Laboratory data

Sr2FeMoO6 (I4/m, tetragonal double perovskite, 11.69% Fe/Mo antisite defects, 100 K) by measurement -> saturation moment per atom 0.325 μB
Ti0.95Co0.05O2 (film, anatase, as-made PLD film) by measurement -> saturation moment per atom 0.00267 μB